formula	electronic permittivity (measured)
LiF (Fm-3m, rock-salt, square of optical refractive index)	1.92
Gd2O3	4.8